The bandgap is 0 eV for ScGe2 and 0 eV for URhGe.